{"formula": "In2Cl4 (monoclinic)", "source": "experimental", "monoclinic angle β [°]": 92}
{"formula": "Ca4MgH6(BO3)4(CO3)2 (borcarite)", "source": "experimental", "monoclinic angle β [°]": 92}
{"formula": "Pb7Sb8S19 (heteromorphite, monoclinic)", "source": "experimental", "monoclinic angle β [°]": 91}
{"formula": "Ca3Al2P4 (monoclinic, 200 K)", "source": "experimental", "monoclinic angle β [°]": 90}
{"formula": "Sr2UO5 (monoclinic)", "source": "experimental", "monoclinic angle β [°]": 109}
{"formula": "Ca0.91Ce0.17U0.26Hf0.66Ti2.01O7 (zirconolite, average EDS composition, 298 K)", "source": "experimental", "monoclinic angle β [°]": 100}
{"formula": "CuEr3.33Pb1.5Se7 (monoclinic)", "source": "experimental", "monoclinic angle β [°]": 104}
{"formula": "PbCuAs2O7", "source": "experimental", "monoclinic angle β [°]": 92}
{"formula": "KB5H2O9 (100 K)", "source": "experimental", "monoclinic angle β [°]": 119}
{"formula": "Sr2GeS4 (monoclinic)", "source": "experimental", "monoclinic angle β [°]": 108}
{"formula": "(NSCl)3", "source": "experimental", "monoclinic angle β [°]": 98}
{"formula": "Li4SiO4", "source": "experimental", "monoclinic angle β [°]": 90}
{"formula": "Al2(UO2)3(PO4)2(OH)6(H2O)10 (phuralumite, monoclinic)", "source": "experimental", "monoclinic angle β [°]": 112}
{"formula": "PbAl2Si2O8 (disordered celsian, 298 K)", "source": "experimental", "monoclinic angle β [°]": 115}
{"formula": "KAl2(AlSi3O10)(OH)2 (muscovite)", "source": "experimental", "monoclinic angle β [°]": 96}
{"formula": "Na2SO4(H2O)10 (mirabilite)", "source": "experimental", "monoclinic angle β [°]": 108}